Experimental results

Researchers measured Sb and found that its work function is 4.56 eV.

Researchers measured Au (film, transistor contact metal) and found that its work function is 5.2 eV.

When Cu ((100) face) is measured, the work function is 4.63 eV.

When Ag (film, untreated as-deposited film on ITO-coated glass) is measured, the work function is 4.54 eV.

When CaO is measured, the work function is 1.69 eV.

Researchers measured Ba (polycrystal) and found that its work function is 2.48 eV.

Researchers measured W ((111) face, 418 K) and found that its work function is 4.415 eV.

Researchers measured Zr (compact iodide-process wire after prolonged annealing) and found that its work function is 4.13 eV.

Researchers measured GaP ((100) face, cleaned and annealed surface) and found that its work function is 4.6 eV.

When Mg (polycrystal, averaged literature data) is measured, the work function is 3.64 eV.

When Pt ((111) face, relative to total-emission value 5.32 eV) is measured, the work function is 5.93 eV.

When W (one particular crystal face) is measured, the work function is 4.63 eV.